Laboratory data

Experiment gives ZrSiO4 (I41/amd, ceramic, zircon, mean up to about 1400 C) a linear thermal expansion coefficient of 4.5 10⁻⁶/K.

Experiment gives V1.94Cr0.06O3 (V2O3 doped with 3 at% Cr, along a) a linear thermal expansion coefficient of 10 10⁻⁶/K.

Experiments find that LiCl (273 K) has a linear thermal expansion coefficient of 43 10⁻⁶/K.

Experiment gives Mo (Im-3m, bcc, 273 to 293 K) a linear thermal expansion coefficient of 5.3 10⁻⁶/K.

Experiments find that Fe2TiO5 (pseudobrookite, Cmcm setting, along a, 293 to 1293 K) has a linear thermal expansion coefficient of 0.6 10⁻⁶/K.

Experiments find that Al2O3 has a linear thermal expansion coefficient of 6.6 10⁻⁶/K.

Experiment gives SmOs4P12 (Im-3, skutterudite, 100 to 300 K) a linear thermal expansion coefficient of 5.4 10⁻⁶/K.

Experiment gives LiF (593 K) a linear thermal expansion coefficient of 48 10⁻⁶/K.

Experiment gives SiC (P63mc, 6H, along c, 700 K) a linear thermal expansion coefficient of 4.7 10⁻⁶/K.

Experiment gives LiGaO2 (orthorhombic, along b) a linear thermal expansion coefficient of 9 10⁻⁶/K.

Experiment gives Al2TiO5 (ceramic, microcracked, sintered 2 h at 1500 C, 298 to 1373 K) a linear thermal expansion coefficient of 1.9 10⁻⁶/K.

Experiments find that Ga0.47In0.53As (F-43m, zincblende, 300 K) has a linear thermal expansion coefficient of 5.7 10⁻⁶/K.

Experiments find that (ZrO2)0.92(Y2O3)0.08 (cubic fluorite, mean) has a linear thermal expansion coefficient of 10 10⁻⁶/K.

Experiment gives Ni (99.98% pure, 273 to 373 K) a linear thermal expansion coefficient of 13 10⁻⁶/K.

Experiment gives Ba8Ga16Ge30 (n-type) a linear thermal expansion coefficient of 14 10⁻⁶/K.

Experiment gives SrO (cubic, 298 to 773 K) a linear thermal expansion coefficient of 12 10⁻⁶/K.

Experiment gives ZnSe (473 K) a linear thermal expansion coefficient of 8.3 10⁻⁶/K.

Experiment gives Se (gray) a linear thermal expansion coefficient of 37 10⁻⁶/K.

Experiments find that LaF3 (along a) has a linear thermal expansion coefficient of 16 10⁻⁶/K.

Experiment gives Al2SiO5 (andalusite, along b, 298 to 1073 K) a linear thermal expansion coefficient of 8.7 10⁻⁶/K.

Experiment gives ZrSi2 (approximate, read from graph, 473 to 1273 K) a linear thermal expansion coefficient of 8.3 10⁻⁶/K.

Experiments find that Bi (polycrystal, cast, 293 to 373 K) has a linear thermal expansion coefficient of 15 10⁻⁶/K.

Experiments find that Mn (293 K) has a linear thermal expansion coefficient of 23 10⁻⁶/K.

Experiment gives BaZrO3 (perovskite) a linear thermal expansion coefficient of 7.9 10⁻⁶/K.

Experiments find that LiBr (Fm-3m, NaCl structure, 300 K) has a linear thermal expansion coefficient of 49 10⁻⁶/K.

Experiments find that U (α, along b, 298 to 573 K) has a linear thermal expansion coefficient of -3.5 10⁻⁶/K.

Experiment gives Al (commercial purity, 293 to 473 K) a linear thermal expansion coefficient of 25 10⁻⁶/K.

Experiment gives Ga0.75N0.8Mn3.25 (polycrystal, antiperovskite, negative expansion at magnetic transition, 255 to 309 K) a linear thermal expansion coefficient of -42 10⁻⁶/K.

Experiments find that ZrH2 (tetragonal, along a, 298 K) has a linear thermal expansion coefficient of -1.4 10⁻⁶/K.

Experiment gives ZrTiO4 (298 to 1473 K) a linear thermal expansion coefficient of 8.8 10⁻⁶/K.

Experiment gives Ba8Zn7Si39 (Pm-3n, type-I clathrate, 150 to 300 K) a linear thermal expansion coefficient of 8.8 10⁻⁶/K.

Experiment gives BN (ceramic, CVD, value for 260 C, along a) a linear thermal expansion coefficient of 2 10⁻⁶/K.